Laboratory data

formula, source, density [g/cm³]
Na2SiO3(H2O)9 (orthorhombic), lab-measured, 1.646
Ca5(SiO4)2CO3 (spurrite), lab-measured, 3
"Na9Sb(Ge2Se6)2 (monoclinic, X-ray density)", lab-measured, 3.992
"Cu2CoSiS4 (tetragonal, calculated from X-ray cell)", lab-measured, 3.96
"Ce2Zr2O7 (Fd-3m, pyrochlore)", lab-measured, 6.18
Ni0.895Fe0.105 (90 wt% Ni), lab-measured, 8.8
"BeAl2O4 (chrysoberyl, specific gravity)", lab-measured, 3.64
"NH4CaAsO4(H2O)6 (monoclinic, 288 K)", lab-measured, 1.905
"V3B2 (P4/mbm, D5a, tetragonal)", lab-measured, 5.83
"C (C60 fullerene phase, a=11.16 A)", lab-measured, 2.5
NbSe4I0.33 (P4/mnc), lab-measured, 5.2
"Rh5Ge3 (Pbam, orthorhombic)", lab-measured, 10.6
B6.5C, lab-measured, 2.44
"Pb3In6.67S13 (monoclinic, calculated from X-ray cell)", lab-measured, 5.9
Na2Te2O5 (amorphous), lab-measured, 4.2
"Ac (fcc, 298 K)", lab-measured, 10.03
TiCr1.8H3.6, lab-measured, 5.154
"AgBiS2 (matildite, specific gravity of mineral)", lab-measured, 6.9
LiNbO3 (printed as specific gravity), lab-measured, 4.64
"N2H6(ClO4)2 (solid, given as specific gravity)", lab-measured, 2.2
"Pu (β, 463 K)", lab-measured, 17.7
(NH4)2PdCl4 (tetragonal), lab-measured, 2.15
KNO3 (niter), lab-measured, 2
"NaNO3 (trigonal, 298 K)", lab-measured, 2.27